Some typical values of the gap are 2.5 eV for Ba3GeTeS4 and 0 eV for Ba2Bi3.